Reported measurements

- Mn9Al2Si8O24(OH)8 (akatoreite, natural mineral, Akatore Creek): unit cell (measured) a = 8.34 Å, b = 10.37 Å, c = 7.63 Å
- Ni5Fe4S8 (Fm-3m, pentlandite): unit cell (measured) a = 10.04 Å